Laboratory data

According to lab measurements, Al23O27N5 (ceramic) has a Young's modulus of 320 GPa. In the laboratory, Zn (hexagonal, along 70.2 deg from c) shows a Young's modulus of 123.77 GPa. In the laboratory, Ag (Fm-3m, fcc, 293 K) shows a Young's modulus of 74 GPa. According to lab measurements, TiC (polycrystal, cubic, polycrystal average from single-crystal data, 293 K) has a Young's modulus of 437 GPa. According to lab measurements, Si (film, CVD coating on graphite, 298 K) has a Young's modulus of 120 GPa. In the laboratory, SiC (ceramic, density 3.10 g/cm3) shows a Young's modulus of 410 GPa. In the laboratory, SiC (polycrystal, β, chemical vapor infiltrated matrix phase in SiC/SiC composite) shows a Young's modulus of 439.1 GPa. According to lab measurements, Sn (polycrystal, β) has a Young's modulus of 54.35 GPa. According to lab measurements, Fe3C (cementite, sample contained some Mn, along [001]) has a Young's modulus of 213 GPa. In the laboratory, Cr (whisker) shows a Young's modulus of 241 GPa. According to lab measurements, Ge (derived from single-crystal elastic constants, along [111]) has a Young's modulus of 155.1 GPa. In the laboratory, Cu (polycrystal, polycrystalline average) shows a Young's modulus of 130 GPa. In the laboratory, MgCaSrYbZn (amorphous) shows a Young's modulus of 22.8 GPa. According to lab measurements, Mg (120 K) has a Young's modulus of 48.3 GPa. In the laboratory, KAl3Si3O10(OH)2 (muscovite) shows a Young's modulus of 80 GPa. According to lab measurements, SiC (ceramic, hot-pressed, 0% porosity, 293 K) has a Young's modulus of 420 GPa. In the laboratory, SiC (673 K) shows a Young's modulus of 379 GPa. In the laboratory, Ir (cubic, 298 K) shows a Young's modulus of 556.74 GPa. In the laboratory, MgO (polycrystal average from single-crystal values, 298 K) shows a Young's modulus of 309 GPa. According to lab measurements, Ti3Si0.5Al0.5C2 (polycrystal, 298 K) has a Young's modulus of 322 GPa. In the laboratory, Sn (I41/amd, β, along a) shows a Young's modulus of 22.9 GPa. According to lab measurements, Fe has a Young's modulus of 206.63 GPa. According to lab measurements, Cd (hcp) has a Young's modulus of 63.1 GPa. According to lab measurements, SiC (whisker, 1-3 um diameter) has a Young's modulus of 490 GPa.